formula & method & static permittivity \\
\hline
InSe (in the basal plane) & experiment & 8.6 \\
InAs (F-43m, zincblende, 300 K) & experiment & 14 \\
Zn1.3Ti0.1Zr0.2Fe1.4O4 (α) & experiment & 36 \\
ZnO (hexagonal 6mm, constant stress (free), in the basal plane) & experiment & 9.2 \\
LiTaO3 (298 K) & experiment & 47 \\
AlN (P63mc, film, wurtzite, epitaxial on sapphire, along c) & experiment & 9.5 \\
Bi0.4Pb0.6Zn0.0125Zr0.0125Sc0.375Ti0.6O3 (ceramic, rhombohedral perovskite, randomly oriented ceramic) & experiment & 762 \\
PbZr0.46Ti0.54O3 (film, at 1 kHz, random orientation) & experiment & 1000 \\
BN (ceramic, cubic, at 1 MHz) & experiment & 6.5 \\
Sr0.7Nd0.3Al0.35Ta0.35Ga0.3O3 (cubic perovskite, approximate) & experiment & 16 \\
BN (at 1 MHz, 283 K) & experiment & 4.2 \\
BaTiO3 (ceramic, type B commercial ceramic, approximate) & experiment & 1700 \\